ZnO (film, 1.4e+20 carriers per cm³, Al-doped, 1.9 at.%, deposited at 200 C) | experimental | electron mobility 14 cm²/(V s)
In0.929Eu0.071Sb (film, 2e+18 carriers per cm³, n-type, MBE grown at 360 C, Hall, 300 K) | experimental | electron mobility 500 cm²/(V s)
C (Fd-3m, film, diamond, n-type, P-doped 7e16 cm-3, {111} homoepitaxial CVD film, Hall, 298 K) | experimental | electron mobility 660 cm²/(V s)
GaN (film, 4e+17 carriers per cm³, unintentionally doped n-type, 1 um thick MOCVD film, Hall) | experimental | electron mobility 130 cm²/(V s)
InP (4.3e+07 carriers per cm³, Fe-doped semi-insulating, annealed 900 C 10 h, cooled 6 C/min, Hall, 298 K) | experimental | electron mobility 3270 cm²/(V s)
CuInSe2 (4e+17 carriers per cm³, n-type, annealed under S or Se deficiency) | experimental | electron mobility 320 cm²/(V s)
SnO2 (film, 6e+20 carriers per cm³, F-doped, spray pyrolysis above 400 C) | experimental | electron mobility 20 cm²/(V s)
ZnO (film, 1.4e+20 carriers per cm³, n-type, Al-doped 1.9 at.%, ALD at 200 C) | experimental | electron mobility 14 cm²/(V s)
HgTe | experimental | electron mobility 23000 cm²/(V s)
GaAs (undoped semi-insulating, approximate value, 298 K) | experimental | electron mobility 6500 cm²/(V s)
FeSi2 (Cmce, polycrystal, β, Co-doped, n-type, bulk or thin film, 298 K) | experimental | electron mobility 0.3 cm²/(V s)
GaAs (2e+14 carriers per cm³, n-type, liquid phase grown, 300 K) | experimental | electron mobility 7900 cm²/(V s)